Experiment gives MgF2 (in the basal plane, 293 K) a linear thermal expansion coefficient of 9.5 10⁻⁶/K.
Experiments find that Al2O3 (R-3c, α, along c, 293 to 1073 K) has a linear thermal expansion coefficient of 8.11 10⁻⁶/K.
Experiments find that Al2SiO5 (sillimanite, along b, 573 to 1173 K) has a linear thermal expansion coefficient of 7.6 10⁻⁶/K.
Experiment gives Tm (along c, 400 K) a linear thermal expansion coefficient of 20 10⁻⁶/K.
Experiments find that KMg3(Si3Al)O10F2 (C2/m, fluor-phlogopite, mean below 400 °C, along a*) has a linear thermal expansion coefficient of 9.4 10⁻⁶/K.
Experiments find that ZrW2O8 (powder, solid-state reaction, mean across alpha-beta transition, 298 to 773 K) has a linear thermal expansion coefficient of -6.31 10⁻⁶/K.
Experiment gives Th0.9Ba0.1O1.9 (293 to 1173 K) a linear thermal expansion coefficient of 9.65 10⁻⁶/K.
Experiment gives Ti5Si3 (hexagonal) a linear thermal expansion coefficient of 9.7 10⁻⁶/K.